| Crystal | Gap (eV) |
|---|---|
| Cu3SbSe4 | 0.31 |
| BaFe4Sb12 | 0 |